Laboratory data

- GaP (donor-acceptor pair luminescence, 1.6 K): band gap (measured) 2.3 eV
- Mo6S3Br6 (Cmcm, direct, freshly cleaved bulk crystal surface, p-type, scanning tunneling spectroscopy): band gap (measured) 1.6 eV
- Si (non-degenerate doping, 300 K): band gap (measured) 1.1 eV
- SiC (3C, 77 K): band gap (measured) 2.4 eV
- SiC (P63mc, 4H, indirect, 2 K): band gap (measured) 3.3 eV
- ZnS (hexagonal, direct, 300 K): band gap (measured) 3.6 eV
- BiOCl (P4/nmm, matlockite (PbFCl type), approximate): band gap (measured) 3.4 eV
- GaN (P63mc, wurtzite, direct, low temperature): band gap (measured) 3.5 eV
- GaN (hexagonal): band gap (measured) 3.5 eV
- Cu3SbSe4 (tetragonal diamond-like, approximate value): band gap (measured) 0.3 eV
- Te (approximate value): band gap (measured) 0.3 eV
- Si (extrapolated to 0 K from fit to measurements, 0 K): band gap (measured) 1.2 eV
- ZnGeAs2 (I-42d, chalcopyrite, 300 K): band gap (measured) 1.1 eV
- BiOCl: band gap (measured) 3.5 eV
- Se (approximate value): band gap (measured) 1.9 eV
- MoO3 (orthorhombic): band gap (measured) 2.9 eV
- Si0.15Ge0.85 (approximate, bulk unstrained, 90 K): band gap (measured) 0.9 eV
- GaAs (direct): band gap (measured) 1.4 eV
- ZnSe (p-type): band gap (measured) 2.7 eV
- GaAs (direct, 300 K): band gap (measured) 1.4 eV
- SiC (one of two polymorphs, 298 K): band gap (measured) 2.3 eV
- BaGa2GeS6 (trigonal): band gap (measured) 3.2 eV
- CdTe (near 0 K): band gap (measured) 1.6 eV
- Ga0.51In0.49P (film, CuPt-type ordered, ordered regions, MOVPE layer on grooved GaAs, cathodoluminescence): band gap (measured) 1.8 eV
- C (Fd-3m, diamond structure, indirect, 0 K): band gap (measured) 5.5 eV
- Si (lightly doped, 300 K): band gap (measured) 1.1 eV
- CaTiO3 (orthorhombic perovskite): band gap (measured) 3.5 eV
- ZnS (host lattice of activated phosphor): band gap (measured) 3.8 eV
- CuAlS2 (chalcopyrite, direct): band gap (measured) 3.5 eV
- In0.49Ga0.51P (lattice-matched to GaAs): band gap (measured) 1.9 eV
- Ga0.51In0.49P (film, 3.8e+17 carriers per cm³, Si-doped n-type, sublattice largely disordered, MOCVD at 700 C): band gap (measured) 1.9 eV
- CdGa2S4 (10 K): band gap (measured) 3.8 eV